Values from experiment

According to lab measurements, Sn (high-purity specimen, 500 K) has a thermal conductivity of 0.596 W/(cm K).